Laboratory data

Researchers measured CaO (lime, 298 K) and found that its shear modulus is 80.59 GPa. When NaCl (Fm-3m) is measured, the shear modulus is 14.5 GPa. Researchers measured Al (Fm-3m, α-Al, fcc) and found that its shear modulus is 27.8 GPa. Researchers measured Pb (293 K) and found that its shear modulus is 7.65 GPa. When W (polycrystal, 293 K) is measured, the shear modulus is 161 GPa. When V is measured, the shear modulus is 47.1 GPa. When Ru (P63/mmc, hcp, approximate, 298 K) is measured, the shear modulus is 171 GPa. When Fe (288 K) is measured, the shear modulus is 82.6 GPa. Researchers measured FeBO3 (trigonal, Hill average of single-crystal stiffnesses, 298 K) and found that its shear modulus is 115.1 GPa. Researchers measured TiO2 and found that its shear modulus is 111 GPa. Researchers measured SiO2 (quartz) and found that its shear modulus is 39 GPa. When Ge (polycrystal, isotropic aggregate, averaged from measured single-crystal elastic constants, 300 K) is measured, the shear modulus is 54.5 GPa. Researchers measured SiO2 (amorphous, glass, 1271 K) and found that its shear modulus is 33.57 GPa. When Ag (approximate) is measured, the shear modulus is 27 GPa. Researchers measured Zn (hexagonal, along 41.8 deg from c) and found that its shear modulus is 27.24 GPa. When Al2O3 (298 K) is measured, the shear modulus is 150 GPa.